Measured properties

Cu2SiTe3 (for Te, 130 K) was studied experimentally, and its quadrupole splitting equals 4.1 mm/s.

CaTi0.90Fe0.10O2.95 (tetrahedral site, for Fe, 295 K) was studied experimentally, and its quadrupole splitting equals 1.43 mm/s.

FeOOH (for Fe, 77 K) was studied experimentally, and its quadrupole splitting equals 0.72 mm/s.

As measured, Fe1.25Cr1.75O4 (Fd-3m, spinel, octahedral Fe3+, for Fe, 298 K) is found to have a quadrupole splitting of 0.463 mm/s.

As measured, FeSi (ε, component in mechanically alloyed powder, for Fe, 300 K) is found to have a quadrupole splitting of 0.49 mm/s.

As measured, Mg0.89Fe0.11SiO3 (clinopyroxene, Fe2+ at octahedral M1 site, for Fe, 298 K) is found to have a quadrupole splitting of 2.58 mm/s.

Fe1.75Cr1.25O4 (Fd-3m, spinel, octahedral Fe3+, for Fe, 298 K) was studied experimentally, and its quadrupole splitting equals 0.42 mm/s.

As measured, FeCO3 (siderite, for Fe, 80 K) is found to have a quadrupole splitting of 2.04 mm/s.